Reported measurements

- Ga3Zr (tetragonal): unit cell (lab-measured) a = 5.605 Å
- Nb5Si3 (I4/mcm, α, tetragonal): unit cell (lab-measured) a = 6.557 Å, c = 11.86 Å
- MgFe2O4 (Fd-3m, spinel): unit cell (lab-measured) a = 8.383 Å
- YbNiSn (TiNiSi type): unit cell (lab-measured) a = 6.983 Å, b = 4.426 Å, c = 7.616 Å